Experiment gives As6Se3Te6 (amorphous) a static permittivity of 20.